Reported measurements

Measurements on Pu (γ, orthorhombic) yield a density of 17.14 g/cm³.

By experiment, one obtains for NaBO2 a density of 2.5 g/cm³.

By experiment, one obtains for Mo (99.9% purity) a density of 10.2 g/cm³.

Measurements on Pb2Cu(BO3)2 (P21/c, X-ray density) yield a density of 7.172 g/cm³.

By experiment, one obtains for ErCl3 (monoclinic, 298 K) a density of 3.77 g/cm³.

By experiment, one obtains for Sb2S3 (stibnite, mineral, from specific gravity) a density of 4.6 g/cm³.

Measurements on K22.9Al33.1Si26.3P12.6O144(H2O)42 (zeolite P-L (type L), 298 K) yield a density of 2.21 g/cm³.

By experiment, one obtains for TaAl3 (298 K) a density of 7.02 g/cm³.

By experiment, one obtains for CaCN2 (293 K) a density of 2.292 g/cm³.

By experiment, one obtains for MnTiO3 a density of 4.604 g/cm³.

By experiment, one obtains for Rb2SnTe5 (tetragonal) a density of 5.31 g/cm³.

Measurements on Ni0.951W0.049 (polycrystal, 293 K) yield a density of 9.54 g/cm³.

Measurements on Ag2Te (P21/c, hessite, III, monoclinic, X-ray density, 298 K) yield a density of 8.405 g/cm³.

By experiment, one obtains for CdSiO3 a density of 4.928 g/cm³.

Measurements on La3Ga5SiO14 (P321, langasite, X-ray density) yield a density of 5.7384 g/cm³.

Measurements on TiAl (P4/mmm, L10) yield a density of 3.9 g/cm³.

By experiment, one obtains for MgF2 (P42/mnm, polycrystal, rutile, bulk density, 298 K) a density of 3.175 g/cm³.

By experiment, one obtains for B4C (ceramic, fully dense) a density of 2.52 g/cm³.

Measurements on CoAsS (cobaltite, specific gravity of mineral) yield a density of 6.3 g/cm³.

Measurements on KF yield a density of 2.505 g/cm³.

By experiment, one obtains for NiTeSe (P-3m1, kitkaite, calculated from X-ray cell) a density of 7.22 g/cm³.

By experiment, one obtains for Cs3Bi2Cl9 (298 K) a density of 3.848 g/cm³.

By experiment, one obtains for K2S (Fm-3m, fluorite) a density of 1.8 g/cm³.

By experiment, one obtains for In2Te3 (solid at melting point, 940 K) a density of 5.77 g/cm³.